Values from experiment

La1.8Ba0.2CuO4 (oxygen content 4-y, calorimetric) was studied experimentally, and its Debye temperature equals 330 K.
As measured, As (near 0 K, from T^3 law, calorimetric) is found to have a Debye temperature of 282 K.